Values from experiment

compound & method & effective paramagnetic moment [μB] \\
\hline
TbNi2B2C (powder, for Tb) & experiment & 9.8 \\
Mn0.25NbS2 (fit below 650-700 K, for Mn) & experiment & 5.42 \\
NaMnCl3 (R-3, ilmenite type, for Mn) & experiment & 6.05 \\
KCs2CuF6 (approximate, for Cu) & experiment & 2.6 \\
Mn3Ge2 (for Mn) & experiment & 3.2 \\
Ce2Tl (fit above about 73 K, for Ce) & experiment & 2.65 \\
NiS2 (for Ni) & experiment & 3.19 \\
SrFe4As12 (Im-3, filled skutterudite, for Fe) & experiment & 1.36 \\